{"formula": "Pb (at STP)", "source": "lab-measured", "linear thermal expansion coefficient [10⁻⁶/K]": 29}